Fe (Im-3m, α, bcc, paramagnetic range, for Cr) by measurement -> activation energy of diffusion 251 kJ/mol
Cu0.56Zn0.44 (β brass, for Zn, 913 to 1143 K) by measurement -> activation energy of diffusion 98 kJ/mol
UO2 (for Am, 1473 to 1773 K) by measurement -> activation energy of diffusion 385 kJ/mol
Cu (for Au, 979 to 1283 K) by measurement -> activation energy of diffusion 191 kJ/mol
W (Im-3m, bcc, for W) by measurement -> activation energy of diffusion 526 kJ/mol
CaO (for Ca, 1273 to 1673 K) by measurement -> activation energy of diffusion 118 kJ/mol
Fe (α, chemical diffusion, 4.5-7.1 at% Si, for Si, 1368 to 1623 K) by measurement -> activation energy of diffusion 201 kJ/mol
Cu (for Ni) by measurement -> activation energy of diffusion 230 kJ/mol